Measured properties

Na3Zr2Si2PO12 (for Na) by measurement -> activation energy of ionic conduction 0.27 eV
Li1.2Zr1.9Ca0.1(PO4)3 (ceramic, NASICON-type, solid-state reaction, for Li) by measurement -> activation energy of ionic conduction 0.48 eV
Ce0.95Y0.05O1.975 (for O) by measurement -> activation energy of ionic conduction 0.76 eV
Na2Mg2TeO6 (for Na) by measurement -> activation energy of ionic conduction 0.341 eV
KF (intrinsic, high-temperature region, for K) by measurement -> activation energy of ionic conduction 2.35 eV
KBr (intrinsic, high-temperature range, 773 to 998 K) by measurement -> activation energy of ionic conduction 1.9734 eV
La0.9Sr0.1Ga0.8Mg0.2O3 (perovskite, for O) by measurement -> activation energy of ionic conduction 1.07 eV
KI (723 to 923 K) by measurement -> activation energy of ionic conduction 1.87 eV
SiO2 (amorphous, film, RF sputtered, annealed at 570 K, above 470 K, high field, for Na) by measurement -> activation energy of ionic conduction 1.1 eV
CaF2 (for F) by measurement -> activation energy of ionic conduction 1 eV
H2Sb4O11(H2O)3 (protonic conduction, ion-exchanged material, for H) by measurement -> activation energy of ionic conduction 0.42 eV
(ZrO2)0.922(Sc2O3)0.078 (for O, 673 to 773 K) by measurement -> activation energy of ionic conduction 1.35 eV
Pb0.83Y0.17SnF4.17 (polycrystal, below the inflection at 435-475 K, from σT Arrhenius plot, for F) by measurement -> activation energy of ionic conduction 0.3 eV
SrF2 (323 to 783 K) by measurement -> activation energy of ionic conduction 0.9 eV
NaCl (intrinsic, 833 to 1073 K) by measurement -> activation energy of ionic conduction 1.77 eV
NaCl (extrinsic, association-free region, for Na) by measurement -> activation energy of ionic conduction 0.74 eV
Sr2Nd1.1Nb0.9O6 (protonic conduction, oxygen-deficient (delta not given), for H) by measurement -> activation energy of ionic conduction 1.04 eV
LaF3 (tysonite, above 715 K, for F) by measurement -> activation energy of ionic conduction 0.84 eV
NaNO2 (along c, 436 to 463 K) by measurement -> activation energy of ionic conduction 1.15 eV
NaF (extrinsic, low-temperature region, for Na) by measurement -> activation energy of ionic conduction 1.2 eV
Na3Zr2Si2PO12 (NASICON, for Na) by measurement -> activation energy of ionic conduction 0.29 eV
LiNaSO4 (P31c, powder, β, dc conductivity, Li and Na cations, pressed powder) by measurement -> activation energy of ionic conduction 1.34 eV
Ce0.8Ca0.2O1.8 (ceramic, total conductivity in air, oxygen content nominal, for O, 623 to 873 K) by measurement -> activation energy of ionic conduction 0.85 eV
Li1.3Al0.3Ti1.7(PO4)3 (below 150 C, for Li) by measurement -> activation energy of ionic conduction 0.35 eV
TeO2 (paratellurite, extrinsic, below 400 C, for O, in the basal plane) by measurement -> activation energy of ionic conduction 0.42 eV
Ba(N3)2 (along c, 343 to 383 K) by measurement -> activation energy of ionic conduction 0.41 eV
Sm0.2Ce0.8O1.9 (for O, 1123 to 1273 K) by measurement -> activation energy of ionic conduction 1 eV
Zr0.85Ca0.15O1.85 (cubic fluorite, extrinsic, intermediate temperatures, for O, 773 to 1473 K) by measurement -> activation energy of ionic conduction 1.21 eV
Ag3SBr (activation energy of motion, for Ag) by measurement -> activation energy of ionic conduction 0.28 eV
Sb2O5(H2O)5.4 (proton conduction, hydrated, for H) by measurement -> activation energy of ionic conduction 0.16 eV
Sr(N3)2 (powder, pressed powder, 303 to 383 K) by measurement -> activation energy of ionic conduction 0.22 eV
KCl (intrinsic, for K) by measurement -> activation energy of ionic conduction 1.84 eV